Measured properties

When La0.95Tb0.05NbO4 (powder, monoclinic, X-ray density) is measured, the density is 5.963 g/cm³.

Researchers measured Ag11Hg2 (I-43m, eugenite, from X-ray cell) and found that its density is 10.45 g/cm³.

When CuSbS2 (Pnma, chalcostibite, calculated from X-ray cell) is measured, the density is 5.011 g/cm³.

When Si3N4 (α) is measured, the density is 3.196 g/cm³.